ClTeOF5 by measurement -> melting point 152 K
Ce (β) by measurement -> melting point 1077 K
Dy2O3 by measurement -> melting point 2664 K
Ra by measurement -> melting point 973.15 K
Ta (bcc) by measurement -> melting point 3270 K
Sn (commercially pure) by measurement -> melting point 505 K
SbCl3 (orthorhombic) by measurement -> melting point 346 K
PbF2 (I) by measurement -> melting point 1095 K
PbS by measurement -> melting point 1392 K
Cs2MoO4 (powder) by measurement -> melting point 1228 K
EuI2 by measurement -> melting point 853.15 K
K2MgCl4 by measurement -> melting point 705 K